Experimental results

composition	magnetic order (measured)
U(Pt0.95Pd0.05)3 (zero field, suppressed above 12-13 T in plane)	antiferromagnetic
Ca3CrN3	antiferromagnetic